| formula | melting point [°C], lab-measured |
|---|---|
| S (β (monoclinic)) | 119 |